Measured properties

According to lab measurements, Si (at 532 nm) has a reflectance of 37.4 %.
According to lab measurements, CuFe2S3 (at 420 nm, cubanite, minimum) has a reflectance of 24 %.